compound & method & formation enthalpy [kcal/mol] \\
\hline
PbS2O3 & experiment & -146 \\
PbSiO3 (alamosite) & experiment & -274 \\
HgCl2 (298 K) & experiment & -53 \\
NH3OHNO3 (solid) & experiment & -88 \\